Laboratory data

composition, source, Poisson's ratio
WC, measured, 0.2
"AuSn4 (Aea2, bulk specimen)", measured, 0.312
"Th0.977Ca0.023O1.977 (ceramic, ThO2 + 0.5 wt% CaO, sintered, 773 K)", measured, 0.281
"SiO2 (amorphous, fused quartz fibre, 298 K)", measured, 0.17
Mn, measured, 0.236
"Al2O3 (R-3c, ceramic, α, 99.5% pure, not fully dense (3.87 g/cm3))", measured, 0.22
"Al2O3 (R-3c, ceramic, corundum, 99.9% alumina)", measured, 0.26
"TlCdF3 (Pm-3m, cubic perovskite, Hill average of single-crystal elastic constants, 298 K)", measured, 0.334
"K (quasi-isotropic, 298 K)", measured, 0.3874
Ti3AlC2 (P63/mmc), measured, 0.2
"Pb (polycrystal, rolled chemical lead)", measured, 0.43
"Si (Fd-3m, diamond, along [110])", measured, 0.063
"Ni (isotropic solid, 293 K)", measured, 0.31
"Ba (polycrystal, 298 K)", measured, 0.229
CaAl2Si2O8 (Ca-feldspar), measured, 0.303
Pt57.5Cu14.7Ni5.3P22.5 (amorphous), measured, 0.42
Pd (fcc), measured, 0.39
"GeO2 (amorphous, 77 K)", measured, 0.19
"SiC (ceramic, sintered, density 3.15 g/cm3)", measured, 0.21
"Cu0.530Ni0.470 (polycrystal, 298 K)", measured, 0.327
"Si (polycrystal, polysilicon, MEMS structural material)", measured, 0.22
Te (hexagonal), measured, 0.33
"Pt0.826Rh0.174 (10 wt% Rh, 1073 K)", measured, 0.379
"SiC (ceramic, typical polycrystalline ceramic, density 3.16 g/cm3)", measured, 0.16
"Ce0.9Fe3.5Co0.5Sb12 (polycrystal, wet-milled powder)", measured, 0.242
Ta (isotropic), measured, 0.342
ZrO2 (ceramic), measured, 0.27
"C (graphite, in-plane, in the basal plane)", measured, 0.17
"Re (P63/mmc, hcp (A3))", measured, 0.286
NbC0.99 (used for 600 C calculation), measured, 0.24
Cu3Sn (orthorhombic ε), measured, 0.3
"Pt0.826Rh0.174 (10 wt% Rh, 298 K)", measured, 0.365